compound, source, Pockels coefficient [pm/V]
"LiNbO3 (at 1150 nm, trigonal 3m, effective rc = r33 - (no/ne)^3 r13, unclamped)", experimental, 19
"BaTiO3 (at 633 nm, tetragonal, r33, clamped, 296 K)", experimental, 40.6